Values from experiment

Th (Fm-3m, α, fcc, adiabatic, 300 K) was studied experimentally, and its elastic constant C12 equals 48.9 GPa. Ca3Al2Si3O12 (grossular, garnet, 99 mol% grossular, 298 K) was studied experimentally, and its elastic constant C12 equals 91.2 GPa. KF (cubic, 295 K) was studied experimentally, and its elastic constant C12 equals 15.2 GPa. As measured, NH4Br (solid, 320 K) is found to have an elastic constant C12 of 7.72 GPa. As measured, ZnSe (cubic) is found to have an elastic constant C12 of 49.8 GPa. CsBr (Pm-3m, CsCl type, 298 K) was studied experimentally, and its elastic constant C12 equals 8.07 GPa. As measured, MnO (manganosite, 298 K) is found to have an elastic constant C12 of 116 GPa. NbN (film, cubic, epitaxial (001) film on MgO) was studied experimentally, and its elastic constant C12 equals 152 GPa. As measured, Co (298 K) is found to have an elastic constant C12 of 165 GPa. As measured, Ge (298 K) is found to have an elastic constant C12 of 48.8 GPa. As measured, Au (adiabatic, 300 K) is found to have an elastic constant C12 of 163.1 GPa. KCl was studied experimentally, and its elastic constant C12 equals 7 GPa. AlSb (F-43m, sphalerite, 300 K) was studied experimentally, and its elastic constant C12 equals 44.29 GPa. As measured, LiH (Fm-3m, NaCl type, 7Li isotope, 298 K) is found to have an elastic constant C12 of 14.8 GPa. As measured, Zn (hexagonal, 295 K) is found to have an elastic constant C12 of 36.4 GPa. As measured, Ti0.751Nb0.219Zr0.02Ta0.007O0.003 (Im-3m, β (bcc)) is found to have an elastic constant C12 of 109.4 GPa.